Measured properties

By experiment, one obtains for In2O3 (bulk) a density of 7.1 g/cm³. By experiment, one obtains for Pb10Zn(CrO4)6(SiO4)2F2 (hemihedrite) a density of 6.4 g/cm³. By experiment, one obtains for ThSe2.5 (tetragonal) a density of 8.3 g/cm³. Measurements on TiO2 yield a density of 4.2 g/cm³. By experiment, one obtains for Cs2SnS14 (monoclinic, X-ray density) a density of 2.9 g/cm³. By experiment, one obtains for KAlSi3O8 (adularia) a density of 2.6 g/cm³. Measurements on Nb3I8 (R-3m, β, X-ray density) yield a density of 6.2 g/cm³. By experiment, one obtains for ThB4 a density of 8.4 g/cm³. By experiment, one obtains for LiTaO3 (trigonal (3m)) a density of 7.5 g/cm³. Measurements on K2PtI6 (298 K) yield a density of 5 g/cm³. Measurements on B4C (ceramic, hot-pressed, 99.6% dense, 293 K) yield a density of 2.5 g/cm³. Measurements on YbSBr (Pmmn, FeOCl type) yield a density of 5.6 g/cm³.